Experimental results

compound, source, heat capacity [cal/(mol K)]
Ca2SiO4 (298 K), measured, 31
CrB (298 K), measured, 8.6
AgF (298 K), measured, 12
SrO (298 K), measured, 11
Si (298 K), measured, 4.8
"NiSe2 (Pa-3, powder, pyrite, 298.15 K)", measured, 18
"C (Fd-3m, diamond, 298 K)", measured, 1.4
SrSiO3 (298 K), measured, 21
"SiC (α, hexagonal, 298 K)", measured, 6.4
"Lu (P63/mmc, hcp, 298 K)", measured, 6.4
Yb (298.15 K), measured, 6.4
"Ce2(MoO4)3 (constant value given for the temperature range, 273 to 297 K)", measured, 96
"Ag2Te (SOL-A (low-temperature), 298 K)", measured, 20
RbCl (273 to 293 K), measured, 12
SrBr2 (298 K), measured, 18
"K (constant pressure, 293 K)", measured, 7.1